Values from experiment

- EuMnO3 (approximate, Mn spin-density-wave order): Néel temperature (experimental) 52 K
- SrMnO3 (4H, upper transition, order within face-sharing octahedra dimers): Néel temperature (experimental) 350 K
- Rb2FeF4: Néel temperature (experimental) 56.3 K
- Sr2CoReO6 (perovskite): Néel temperature (experimental) 60 K